composition	magnetic order (measured)
NdFe4P12 (Im-3, filled skutterudite)	ferromagnetic
Ho2Ir2O7 (pyrochlore, order of the Ir sublattice, for Ir)	antiferromagnetic
MnO (rock-salt)	antiferromagnetic
LaCu3Fe4O12 (perovskite)	antiferromagnetic
Eu0.7Y0.3MnO3 (incommensurate spiral ground state)	antiferromagnetic
Cr0.972Fe0.028 (commensurate, at 1 bar)	antiferromagnetic
Co (amorphous, film)	ferromagnetic
Cr (bulk)	antiferromagnetic
FeNi3 (ordered alloy)	ferromagnetic
Pu2O3 (β)	antiferromagnetic
CeB6 (Pm-3m, CaB6 type)	antiferromagnetic
U3Cu3Sb4 (I-43d, polycrystal, Y3Au3Sb4 type)	ferromagnetic
NdSe (Fm-3m, cubic)	antiferromagnetic
Fe2O3 (maghemite (γ), lacunar inverse spinel)	ferrimagnetic
Mn2TiO4 (Fd-3m, β, cubic spinel)	ferrimagnetic
Ce(Cu0.35Ni0.65)2Ge2	antiferromagnetic
CePtAl2 (Cmcm, polycrystal, MgCuAl2 type)	ferromagnetic
MnTiO3 (I)	antiferromagnetic
Fe2.4Ti0.6O4 (titanomagnetite)	ferrimagnetic
TmNi2B2C (incommensurate, modulated in ab plane)	antiferromagnetic
Y2.75Sm0.25Ga1.1Fe3.9O12 (Ia-3d, garnet)	ferrimagnetic
NiS (hexagonal, low-temperature semimetallic phase, hexagonal form retained by quenching)	antiferromagnetic
Ni(OH)2 (P-3m1, CdI2 type, ferromagnetic layers coupled antiferromagnetically)	antiferromagnetic
Cs2AgF4 (layered perovskite)	ferromagnetic